Laboratory data

compound	heat of adsorption (measured) [kJ/mol]
Ni (associative, for CO)	125
W ((111) face, initial heat, low coverage, for H2)	155
Pt ((111) face, molecular, initial, weaker of two states listed, for O2)	11.6
Pt (dissociative, for O2)	280
Pd ((110) face, for O2)	334
Rh (polycrystal, zero coverage limit, for H2, 298 K)	117
Mo (initial heat of chemisorption, for H2)	167.2
Cu (polycrystal, low coverage, for H2, 298 K)	34
Pd (step sites, (100) vicinal 5.6 deg, <110> steps, zero coverage limit, for Xe)	39.8
Si (chemisorption, for O2)	966
C (powder, graphite, benzene, low coverage, graphitised carbon black, for C6H6)	42
Ni (initial heat of chemisorption, for C2H4)	242.5
Co (molecular adsorption, for CO, 298 K)	188.3
Pd (step (kink) sites of stepped Pd(s)[8(100)x(110)] vicinal surface, initial heat, for Xe)	42.6
ZnO (powder, molecular adsorption, for N2)	19
Nb (film, initial heat, polycrystalline evaporated film, for CO)	552